## Na2PtF6 (trigonal)
Lab-measured results
unit cell: a = 9.41 Å, c = 5.16 Å

## Bi3TaO7 (powder)
Lab-measured results
unit cell: a = 5.471 Å

## Dy (hcp)
Lab-measured results
unit cell: a = 3.591 Å, c = 5.647 Å

## Hf6Fe16Si7 (Fm-3m, powder, Mg6Cu16Si7 type)
Lab-measured results
unit cell: a = 11.48 Å

## Ba3Zn0.7Co0.3NbTaO9 (ceramic, perovskite, hexagonal cell)
Lab-measured results
unit cell: a = 5.782 Å, c = 7.087 Å

## TiRh (tetragonally distorted CsCl type)
Lab-measured results
unit cell: a = 2.95 Å, c = 3.36 Å

## AlN (P63mc, wurtzite, buried layer formed by nitrogen ion implantation into single-crystal Al)
Lab-measured results
unit cell: a = 3.09 Å, c = 4.97 Å

## Na0.5Ce0.5WO4 (I41/a, scheelite)
Lab-measured results
unit cell: a = 5.319 Å, c = 11.59 Å

## CuTiZr(PO4)3 (powder, prepared at 1200 °C in air)
Lab-measured results
unit cell: a = 8.733 Å, c = 22.042 Å

## Br2 (orthorhombic, 123 K)
Lab-measured results
unit cell: a = 4.48 Å, b = 6.67 Å, c = 8.72 Å

## ZrV2 (hexagonal)
Lab-measured results
unit cell: a = 5.288 Å, c = 8.664 Å

## LaS2 (P4/nmm, Cu2Sb type)
Lab-measured results
unit cell: a = 4.147 Å, c = 8.176 Å

## Mn3Zn0.96N (polycrystal, antiperovskite, antiferromagnetic M_NTE phase, cubic subcell, 140 K)
Lab-measured results
unit cell: a = 3.911 Å

## CrSi2 (P6222, C40 type, 298 K)
Lab-measured results
unit cell: a = 4.431 Å

## (NH4)2MoOBr5
Lab-measured results
unit cell: a = 14.28 Å, b = 10.49 Å, c = 7.32 Å

## LaH2 (cubic, 0 K)
Lab-measured results
unit cell: a = 5.663 Å

## Mn2VO4 (Fd-3m, spinel, cation distribution parameter 0.2)
Lab-measured results
unit cell: a = 8.575 Å

## Pb2Bi2S5 (cosalite)
Lab-measured results
unit cell: a = 23.89 Å, b = 4.062 Å, c = 19.143 Å

## GaAsO4 (P3121, α-quartz structure, 173 K)
Lab-measured results
unit cell: a = 4.986 Å, c = 11.375 Å

## MgSiO3 (GdFeO3-type orthorhombic perovskite, 298 K)
Lab-measured results
unit cell: a = 4.778 Å, b = 4.93 Å, c = 6.899 Å

## Mg0.8Cd0.2Fe1.96Sm0.04O4 (Fd-3m, ceramic, spinel, sintered with 2.5 wt% Bi2O3 aid)
Lab-measured results
unit cell: a = 8.476 Å

## Co3(AsO4)2(H2O)8 (erythrite)
Lab-measured results
unit cell: a = 10.18 Å, b = 13.34 Å, c = 4.73 Å

## FeI2 (P-3m1, CdI2 type)
Lab-measured results
unit cell: a = 4.04 Å, c = 6.75 Å

## InSb
Lab-measured results
unit cell: a = 6.5 Å

## Ge (P41212, γ (tP12), metastable, recovered to 1 atm from above 12 GPa, 298 K)
Lab-measured results
unit cell: a = 5.93 Å, c = 6.98 Å

## CuY3GeSe7 (hexagonal)
Lab-measured results
unit cell: a = 10.237 Å, c = 6.057 Å

## Mn3Zn0.96N (Pm-3m, polycrystal, antiperovskite, paramagnetic cubic phase, 210 K)
Lab-measured results
unit cell: a = 3.893 Å

## Li2MnO3 (monoclinic)
Lab-measured results
unit cell: b = 8.52 Å, c = 5.02 Å

## SiO2 (P3221, powder, quartz, 298 K)
Lab-measured results
unit cell: a = 4.913 Å, c = 5.405 Å

## Hg3Pb16Sb18S46 (marrucciite, monoclinic)
Lab-measured results
unit cell: c = 23.976 Å

## Al2.34Si0.66O4.83 (mullite)
Lab-measured results
unit cell: a = 7.565 Å, b = 7.688 Å, c = 2.885 Å

## Fe2MoC (ξ, orthorhombic)
Lab-measured results
unit cell: a = 16.276 Å, b = 10.034 Å, c = 11.323 Å